Values from experiment

Researchers measured LaC2 (I4/mmm, CaC2 type, for La-C, 297 K) and found that its bond length is 2.635 Å.
When AlSb (F-43m, zincblende, for Al-Sb) is measured, the bond length is 2.657 Å.
When Mn (γ, face-centred tetragonal, for Mn-Mn) is measured, the bond length is 2.58 Å.
Researchers measured P (black, for P-P) and found that its bond length is 2.22 Å.
Researchers measured YBa2Cu3O7 (Pmmm, orthorhombic, for Cu-O, 298 K) and found that its bond length is 1.94 Å.
Researchers measured LiH3(SeO3)2 (Pc, Se(1)-O(5), for Se-O, 298 K) and found that its bond length is 1.72 Å.
When Y0.6Pr0.4Ba2Cu3O7 (orthorhombic, Ba-O(2) bond, for Ba-O) is measured, the bond length is 2.9759 Å.
When Al2SiO4F2 (Pnma, topaz, F partly replaced by OH, for Al-F) is measured, the bond length is 1.808 Å.
When Pr2Si2O7 (P21/c, G-type, mean terminal bond, Si(1) tetrahedron, for Si-O) is measured, the bond length is 1.59 Å.
Researchers measured Li0.5La0.5TiO3 (rhombohedral perovskite, two longer bonds of square-planar Li site, for Li-O) and found that its bond length is 2.07 Å.
When Lu2Pt3Al4 (Pnma, Ce2Ir3Sb4 type, shortest Pt-Al distance, for Pt-Al) is measured, the bond length is 2.476 Å.
When CeBrH2 (R-3m, for Ce-Br) is measured, the bond length is 2.986 Å.
Researchers measured CdSO4 (α, HgSO4 type, shortest of four Cd-O distances, for Cd-O) and found that its bond length is 2.11 Å.
When Fe2SiO4 (Fd-3m, spinel, for Si-O, 293 K) is measured, the bond length is 1.653 Å.
When Mg8.42Fe0.56(SiO4)4F1.04(OH)0.93 (P21/c, clinohumite, mean over Si2 tetrahedron, for Si-O) is measured, the bond length is 1.638 Å.
When Cd0.74Zn1.76Fe(P2O7)2 (C2221, mean of four, P4 site, for P-O) is measured, the bond length is 1.5362 Å.
When Pb3O4 (P42/mbc, powder, minium, tetragonal, Pb(II) site, shortest, for Pb-O, 298 K) is measured, the bond length is 2.22 Å.
Researchers measured Gd9.33(SiO4)6O2 (P63/m, apatite, mean over nine-coordinated 4f site, for Gd-O) and found that its bond length is 2.53 Å.
When Ba1.14Mo8O16 (triclinic, Mo(1)-O(2'), regular clusters, for Mo-O) is measured, the bond length is 2.095 Å.
When BaCrO3 (P63/mmc, 4H, Cr-O(2), for Cr-O) is measured, the bond length is 1.952 Å.
Researchers measured CaF2 (for Ca-F) and found that its bond length is 2.366 Å.
When Sn (gray tin, for Sn-Sn) is measured, the bond length is 2.8 Å.
When Cu60Zr40 (amorphous, for Zr-Zr) is measured, the bond length is 3.15 Å.
When Nb3Se5Cl7 (P21/m, within Nb-Nb pairs, for Nb-Nb) is measured, the bond length is 2.94 Å.
When YVO4 (for Y-O) is measured, the bond length is 2.291 Å.
Researchers measured Pu0.967Ga0.033 (delta, fcc, 1 wt.% Ga, local distance around Ga, for Ga-Pu, 80 K) and found that its bond length is 3.14 Å.
Researchers measured C (α graphite (hexagonal), for C-C) and found that its bond length is 1.42 Å.
When NaCu(CN)2(H2O)2 (within the polymeric chain, for C-N) is measured, the bond length is 1.14 Å.
When As (α, hR2, for As-As, 298 K) is measured, the bond length is 2.517 Å.
Researchers measured Tl4PbTe3 (tetragonal, octahedral Pb site, apical distance, for Pb-Te) and found that its bond length is 3.26 Å.
Researchers measured S (rhombic, for S-S) and found that its bond length is 2.1 Å.
Researchers measured Al (for Al-Al) and found that its bond length is 2.9 Å.